When ZnCO3 (298 K) is measured, the density is 4.3 g/cm³. When SiC (α, whiskers with some particles) is measured, the density is 3.2 g/cm³. When Hg (solid) is measured, the density is 14 g/cm³. When (NH4)2Cd2(SO4)3 is measured, the density is 3.3 g/cm³. Researchers measured Co(NH4)2(SO4)2(H2O)6 (Tutton salt) and found that its density is 1.9 g/cm³. Researchers measured Pb2(UO2)(PO4)2 (parsonsite) and found that its density is 6.2 g/cm³. Researchers measured CaMn(CO3)2 (R-3, kutnahorite, dolomite type, specific gravity) and found that its density is 3.1 g/cm³. When Na2SO4(H2O)10 is measured, the density is 1.5 g/cm³. When KBr is measured, the density is 2.8 g/cm³. Researchers measured Na3AlF6 (P21/c, cryolite) and found that its density is 3 g/cm³. Researchers measured TiH2 (285 K) and found that its density is 3.9 g/cm³. When HfP (hexagonal, theoretical density) is measured, the density is 9.8 g/cm³.